Measured properties

[measured] Gd0.23Fe0.77 (amorphous, film): magnetic order = ferrimagnetic
[measured] CoPt (ordered alloy): magnetic order = ferromagnetic
[measured] FeF2 (P42/mnm, rutile, crystalline): magnetic order = antiferromagnetic
[measured] Na3Co2SbO6 (C2/m): magnetic order = antiferromagnetic
[measured] PrMnSi (P4/nmm, PbFCl type): magnetic order = antiferromagnetic
[measured] Mn1.9Cr0.1Sb (ferrimagnetic at higher temperature): magnetic order = antiferromagnetic
[measured] HoCd (Pm-3m, CsCl type, sample with excess rare earth): magnetic order = ferromagnetic
[measured] MnSb: magnetic order = ferromagnetic
[measured] V2O3 (low-temperature distorted corundum phase): magnetic order = antiferromagnetic
[measured] Fe2O3 (R-3c, α, hematite, corundum, below Morin point 260 K; slight ferromagnetism above): magnetic order = antiferromagnetic
[measured] Sr2CoO4 (I4/mmm, tetragonal layered perovskite): magnetic order = ferromagnetic
[measured] Y2NiMnO6 (double perovskite): magnetic order = ferromagnetic
[measured] Mn4Ta2O9: magnetic order = antiferromagnetic
[measured] MnO (powder, 80 K): magnetic order = antiferromagnetic
[measured] MnS (P63mc, γ (B4)): magnetic order = antiferromagnetic
[measured] FeSiO3 (orthoferrosilite): magnetic order = antiferromagnetic
[measured] CeIrGe3: magnetic order = antiferromagnetic
[measured] CsMn2(CN)6(H2O)0.5: magnetic order = ferrimagnetic
[measured] Mn4N (Pm-3m, collinear in first approximation; slight triangular antiferromagnetic component): magnetic order = ferrimagnetic
[measured] Er0.8La0.2 (polycrystal): magnetic order = ferromagnetic
[measured] ErRh4B4 (film, re-entrant, below superconducting state): magnetic order = ferromagnetic
[measured] Bi0.5Sr0.25Pb0.25Fe0.5Mn0.25Ti0.25O3 (ceramic, double perovskite, spin-frustrated): magnetic order = ferromagnetic
[measured] MnI2 (hexagonal): magnetic order = antiferromagnetic
[measured] Rb2CuBr4(H2O)2 (P42/mnm, K2CuCl4·2H2O type): magnetic order = ferromagnetic
[measured] Fe3C (cohenite): magnetic order = ferromagnetic
[measured] Ni3Al (weak itinerant ferromagnet, bulk crystalline): magnetic order = ferromagnetic
[measured] UPd2Al3 (coexists with superconductivity below 2 K): magnetic order = antiferromagnetic
[measured] DyCoO3 (Pnma, GdFeO3 type, canted, mixed A-type and G-type): magnetic order = antiferromagnetic
[measured] CoSiF6(H2O)6 (low-temperature modification, with weak ferromagnetism): magnetic order = antiferromagnetic
[measured] FeTe (tetragonal, CVD-grown): magnetic order = antiferromagnetic
[measured] HoBa2Cu3O7 (Ho sublattice, below 190 mK): magnetic order = antiferromagnetic
[measured] La0.8Sr0.2MnO3: magnetic order = ferromagnetic